Values from experiment

As measured, K2S4O6 (monoclinic) is found to have a density of 2.296 g/cm³.

NaNO3 (soda nitre) was studied experimentally, and its density equals 2.29 g/cm³.

As measured, Hf (listed as specific gravity) is found to have a density of 13.31 g/cm³.

As measured, K2Si4O9 is found to have a density of 2.335 g/cm³.

As measured, Sr(NO3)2(H2O)4 (monoclinic) is found to have a density of 2.249 g/cm³.

NiAl (ordered body centered cubic) was studied experimentally, and its density equals 5.86 g/cm³.

As measured, CeAl3(AsO4)2(OH)6 (R-3m, arsenoflorencite-(Ce), from X-ray cell; natural sample, some La and Nd on Ce site) is found to have a density of 4.091 g/cm³.

As measured, Pu (beta, high-temperature phase, value listed for 25 C, 1945 value, 298 K) is found to have a density of 17.8 g/cm³.

As measured, Na2Si4O9 (Pa-3, ertixiite) is found to have a density of 2.35 g/cm³.

As measured, Pu (β (body-centred monoclinic), phase stable at 115-200 C) is found to have a density of 17.7 g/cm³.

As measured, In2S3 (β) is found to have a density of 4.61 g/cm³.

SrFe12O19 (powder, M-type hexaferrite) was studied experimentally, and its density equals 5.09 g/cm³.

As measured, Nb5Si3 (α) is found to have a density of 7.13 g/cm³.

Pb13CuSb7S24 (Pmn21, meneghinite, calculated from X-ray cell) was studied experimentally, and its density equals 6.47 g/cm³.

As measured, Na2ZnCl4(H2O)3 (P31m, hexagonal) is found to have a density of 2.06 g/cm³.

As measured, HoFeO3 (Pnma, X-ray density) is found to have a density of 7.956 g/cm³.

Nd0.72B6 (metal-deficient limit of homogeneity range) was studied experimentally, and its density equals 4.14 g/cm³.

Ag2BaSiSe4 (tetragonal, calculated from X-ray cell) was studied experimentally, and its density equals 5.631 g/cm³.

As measured, CaF2 (fluorite) is found to have a density of 3.1792 g/cm³.

As measured, Eu2GeS4 (β, monoclinic, calculated from X-ray cell, 380 K) is found to have a density of 4.878 g/cm³.

Nb3Os was studied experimentally, and its density equals 11.59 g/cm³.

Li7Pb2 (hexagonal) was studied experimentally, and its density equals 4.53 g/cm³.

(NH4)3UO2F5 (tetragonal, given as specific gravity, 293 K) was studied experimentally, and its density equals 3.186 g/cm³.

As measured, CoAs (300 K) is found to have a density of 8.22 g/cm³.